Laboratory data

Q: What formation enthalpy has been measured for BaB6 (298 K)?
A: -79.6 kcal/mol.